{"formula": "SiC (ceramic, DSSiC grade, 293 K)", "source": "measured", "thermal conductivity [W/(m K)]": 150}